Measured properties

- CrBe2: melting point (experimental) 1840 °C